Reported measurements

composition	unit cell (measured)
Sc (P63/mmc, hcp, 298 K)	a = 3.3 Å
NaBF3(OH) (hexagonal)	a = 8.08 Å, c = 7.96 Å